Laboratory data

formula, source, unit cell
"Rb2TiCl6 (Fm-3m, K2PtCl6 type)", experimental, a = 9.92 Å
Ag7SnS5Br (cubic), experimental, a = 10.778 Å
Zn3(AsO4)2(H2O)8 (koettigite), experimental, b = 13.34 Å
"CaTl (Pm-3m, CsCl type)", experimental, a = 3.855 Å
NdSr2Cu2O5.76 (orthorhombic), experimental, "a = 3.77 Å, b = 11.438 Å, c = 20.094 Å"
"Pd2.2S (cubic, quenched)", experimental, a = 8.93 Å
VB (CrB type), experimental, b = 8.026 Å
"CeCu2In (Fm-3m, MnCu2Al type)", experimental, a = 6.785 Å
"In2S3 (β, tetragonal face-centred cell, c/a = 3.0)", experimental, a = 10.774 Å
LaRh (CrB type), experimental, b = 11.14 Å
Pb3UO6, experimental, "a = 13.71 Å, b = 12.36 Å, c = 8.21 Å"
"ThNH (fcc, approximate composition, in mixture with amorphous Th2N2(NH))", experimental, a = 5.6 Å
CsAl3P6O20 (MDO1 polytype), experimental, "a = 12.17 Å, b = 13.301 Å, c = 10.005 Å"
"Fe (Im-3m, bcc, 1781 K)", experimental, a = 2.94 Å
NaCN (orthorhombic), experimental, "a = 3.774 Å, b = 4.719 Å, c = 5.64 Å"
InAs (300 K), experimental, a = 6.05 Å